Experimental results

composition	elastic constant C12 (measured) [GPa]
KAlSi3O8 (orthoclase, natural mineral, first of two data sets)	34.4
AgCl (Fm-3m, rock-salt, 300 K)	36.4
GaS	33
Zr (P63/mmc, hcp, 673 K)	79.9